Reported measurements

By experiment, one obtains for NH4FeF4 (powder, for Fe, 293 K) a quadrupole splitting of 1.34 mm/s.
By experiment, one obtains for BaFe11.5Mn0.5O19 (powder, hexaferrite, 2b site, magnetic sextet, for Fe, 300 K) a quadrupole splitting of 2.13 mm/s.
Measurements on Zr0.50Cu0.425Fe0.075 (amorphous, for Fe) yield a quadrupole splitting of 0.612 mm/s.
By experiment, one obtains for CuInTe2 (for Te) a quadrupole splitting of 3.4 mm/s.
Measurements on Sb2O3 (amorphous, given as e2qQ, for Sb, 78 K) yield a quadrupole splitting of 18.6 mm/s.
By experiment, one obtains for Ca1.2Ce0.5La0.2Al1.7Fe1.2Si3O12(OH) (epidote, octahedral Fe3+, for Fe, 298 K) a quadrupole splitting of 1.94 mm/s.
Measurements on Fe2O3 (γ (maghemite), for Fe, 298 K) yield a quadrupole splitting of 0.06 mm/s.
Measurements on ZnFe2O4 (Fd-3m, normal spinel, Fe3+ on B sites, for Fe) yield a quadrupole splitting of 0.36 mm/s.
Measurements on KFe(SO4)2 (powder, yavapaiite, natural mineral, for Fe, 193 K) yield a quadrupole splitting of 0.32 mm/s.
By experiment, one obtains for Y(SrBa)Cu2.49Fe0.01(BO3)0.50O5.50 (P4/mmm, polycrystal, species A, fourfold planar Cu(1) site, for Fe, 298 K) a quadrupole splitting of 2.02 mm/s.
Measurements on Fe(ClO4)2(NH3)6 (for Fe, 100 K) yield a quadrupole splitting of 0.95 mm/s.
Measurements on Fe2Te3O9 (for Te, 80 K) yield a quadrupole splitting of 6.69 mm/s.
Measurements on NpAl2 (for Np, 4.2 K) yield a quadrupole splitting of 0.55 mm/s.
By experiment, one obtains for NpPd2Ge2 (I4/mmm, powder, ThCr2Si2 type, e2qQ/2, paramagnetic state, for Np, 80 K) a quadrupole splitting of 1.76 mm/s.
By experiment, one obtains for Gd2Fe14C (16k2 site, for Fe, 4.2 K) a quadrupole splitting of 0.1 mm/s.
By experiment, one obtains for Ge0.075Te0.925 (amorphous, film, mean value, as-sputtered, for Te) a quadrupole splitting of 9.34 mm/s.
By experiment, one obtains for Fe(BF4)2(NH3)6 (for Fe, 100 K) a quadrupole splitting of 1.78 mm/s.
By experiment, one obtains for FeOOH (akaganeite (β), doublet with isomer shift 0.38 mm/s, for Fe, 295 K) a quadrupole splitting of 0.55 mm/s.
Measurements on La13.5Fe44.5B42 (for Fe, 4.2 K) yield a quadrupole splitting of 0.6 mm/s.
By experiment, one obtains for ZnSb2O6 (ordonezite, 121Sb, Sb5+, for Sb, 78 K) a quadrupole splitting of 5.8 mm/s.
Measurements on Fe3Zn10 (I-43m, gamma, site A, nominal composition, for Fe) yield a quadrupole splitting of 0.156 mm/s.
Measurements on SnS (for Sn, 295 K) yield a quadrupole splitting of 0.86 mm/s.
By experiment, one obtains for CaFe3Si2O8(OH) (ilvaite, averaged Fe(II,III) on A site, for Fe, 610 K) a quadrupole splitting of 1.2 mm/s.